Laboratory data

Er (standard enthalpy of atomization) by measurement -> cohesive energy 318 kJ/mol
Fe (heat of sublimation) by measurement -> cohesive energy 416 kJ/mol
V (enthalpy of atomization at room temperature, 298 K) by measurement -> cohesive energy 515 kJ/mol
C (Fd-3m, diamond, enthalpy of atomisation from thermochemical data, 298 K) by measurement -> cohesive energy 715 kJ/mol
Bi (standard enthalpy of atomization) by measurement -> cohesive energy 210 kJ/mol
Au (standard enthalpy of atomisation) by measurement -> cohesive energy 369 kJ/mol
Cu (sublimation enthalpy) by measurement -> cohesive energy 339 kJ/mol
Cd (enthalpy of atomization at 298 K, 298 K) by measurement -> cohesive energy 111 kJ/mol